Bandgap
- Ga0.75In0.25Sb: 0.5 eV
- GaS: 2.5 eV